Values from experiment

- CrB (293 to 1373 K): linear thermal expansion coefficient (measured) 9.5 10⁻⁶/K
- Mo (bcc, 873 K): linear thermal expansion coefficient (measured) 5.8 10⁻⁶/K